Laboratory data

- KHg(CN)2Cl(H2O): unit cell (lab-measured) a = 8.971 Å, b = 4.221 Å, c = 18.855 Å
- Be3P2 (Ia-3, D5_3 (bixbyite type)): unit cell (lab-measured) a = 10.15 Å
- ZnGeP2 (chalcopyrite): unit cell (lab-measured) a = 5.465 Å, c = 10.708 Å
- Cs2ReF6 (hexagonal): unit cell (lab-measured) a = 6.32 Å, c = 4.99 Å
- TiCu3 (β, Ae, form above 600 C): unit cell (lab-measured) a = 2.6 Å, b = 4.54 Å, c = 4.36 Å
- Ag (Fm-3m, fcc): unit cell (lab-measured) a = 4.07 Å
- U3Si (cubic, 1053 K): unit cell (lab-measured) a = 4.346 Å
- PuOF (P-421m): unit cell (lab-measured) a = 4.05 Å, c = 5.72 Å
- RbI (fcc): unit cell (lab-measured) a = 7.326 Å
- NbON (ZrO2-type (monoclinic)): unit cell (lab-measured) a = 4.97 Å, b = 5.033 Å, c = 5.193 Å
- GeSb2Te4 (trigonal): unit cell (lab-measured) a = 4.25 Å, c = 41 Å
- (SnS)1.20TiS2 (triclinic misfit layer, SnS sublattice of misfit compound): unit cell (lab-measured) a = 5.683 Å, b = 5.832 Å, c = 11.68 Å
- MnHg (Pm-3m, powder, B2, 52.4 at.% Mn by analysis, 297 K): unit cell (lab-measured) a = 3.318 Å
- V2O5(H2O)3 (navajoite): unit cell (lab-measured) a = 17.43 Å, b = 3.65 Å, c = 12.25 Å
- K1.284Na0.716Al4(Si3Al)2O20(OH)4 (muscovite 2M1): unit cell (lab-measured) a = 5.174 Å, b = 8.976 Å, c = 19.875 Å
- GdFeO3 (powder, orthorhombic perovskite, Pbnm setting): unit cell (lab-measured) a = 5.353 Å, b = 5.619 Å, c = 7.682 Å
- Cd4GeS6 (monoclinic): unit cell (lab-measured) a = 12.338 Å
- NbNiSi (Co2Si type): unit cell (lab-measured) a = 6.223 Å, b = 3.683 Å, c = 7.088 Å
- CeSn3 (cubic): unit cell (lab-measured) a = 4.72 Å
- PuZn2 (Fd-3m, Cu2Mg type, Pu-rich): unit cell (lab-measured) a = 7.76 Å
- BaMnF4 (298 K): unit cell (lab-measured) a = 5.984 Å, b = 15.098 Å, c = 4.222 Å
- Al53Si9Cu25.5Fe12.5 (1/1 cubic approximant): unit cell (lab-measured) a = 12.32 Å
- HoMn2 (Fd-3m, C15 Cu2Mg type): unit cell (lab-measured) a = 7.507 Å
- Sr2(Ta0.88Nb0.12)2O7 (773 K): unit cell (lab-measured) a = 3.967 Å, b = 27.325 Å, c = 5.723 Å